compound, source, unit cell
Na0.42K0.92Cs0.11Ca1.54Sr0.12Ba0.01Si18.96Al4.86Fe0.02O48(H2O)12.56 (dachiardite), measured, "a = 18.676 Å, b = 7.518 Å, c = 10.246 Å"
"KN3 (tetragonal, 298 K)", measured, "a = 6.073 Å, c = 7.144 Å"
Er3InN (cubic), measured, a = 4.737 Å
"CsIO3 (cubic perovskite, simple perovskite cell; doubled cell also listed)", measured, a = 4.66 Å
"Ir3Si4 (powder, Rh3Si4 type)", measured, c = 5.774 Å
"CdSe0.60Te0.40 (P63mc, powder, wurtzite)", measured, "a = 4.43 Å, c = 7.23 Å"
"Al2TiO5 (powder, orthorhombic)", measured, b = 9.431 Å
Ag7O8NO3 (Fm-3m), measured, a = 9.89 Å